Values from experiment

According to lab measurements, Ce (to monoclinic C2/m, on compression) has a transition pressure of 5 GPa.
In the laboratory, Pb0.99La0.01(Zr0.91Ti0.09)O3 (R3c, ceramic, rhombohedral ferroelectric R3c, to orthorhombic antiferroelectric Pnma, onset on increasing pressure, transformation incomplete, nominal composition, 250 K) shows a transition pressure of 0.37 GPa.